Cu2ZnSiTe4
Band gap: 1.47 eV

copper tantalum selenide (Cu3TaSe4)
Band gap: 2.35 eV